{"formula": "Cu0.91Zn0.09 (polycrystal, chemical interdiffusion coefficient, for Zn, 1105 to 1223 K)", "source": "measured", "activation energy of diffusion [kJ/mol]": 182}
{"formula": "Li (polycrystal, for Zn, 330 to 446 K)", "source": "measured", "activation energy of diffusion [kJ/mol]": 54}
{"formula": "Pr7O12 (ι, for O, 1008 to 1138 K)", "source": "measured", "activation energy of diffusion [kJ/mol]": 77}
{"formula": "Fe (Fm-3m, γ (fcc), for P)", "source": "measured", "activation energy of diffusion [kJ/mol]": 293}
{"formula": "Mg1.8Fe0.2SiO4 (olivine, tracer, at fixed oxygen pressure, for O, along c, 1363 to 1773 K)", "source": "measured", "activation energy of diffusion [kJ/mol]": 318}
{"formula": "Ag0.17Au0.83 (for Au, 903 to 1283 K)", "source": "measured", "activation energy of diffusion [kJ/mol]": 180}
{"formula": "U (for Ni, 1060 to 1312 K)", "source": "measured", "activation energy of diffusion [kJ/mol]": 66}
{"formula": "Cr (for N, 331 to 463 K)", "source": "measured", "activation energy of diffusion [kJ/mol]": 115}
{"formula": "MgO (for Ni, 2173 to 2733 K)", "source": "measured", "activation energy of diffusion [kJ/mol]": 203}
{"formula": "Cu (for Sn, 1010 to 1320 K)", "source": "measured", "activation energy of diffusion [kJ/mol]": 188}
{"formula": "TiO2 (for O, 1223 to 1723 K)", "source": "measured", "activation energy of diffusion [kJ/mol]": 251}
{"formula": "Mo (for H)", "source": "measured", "activation energy of diffusion [kJ/mol]": 22}